Measured properties

composition	melting point (experimental) [K]
ZnCl2 (tetragonal)	591
As2S3	583